| Material | Forbidden gap (eV) |
|---|---|
| Cu2Sn3S7 | 0.93 |
| Cu2CdSiS4 | 2.45 |
| copper gallium diselenide | 1.68 |
| CuNb3O8 | 1.3 |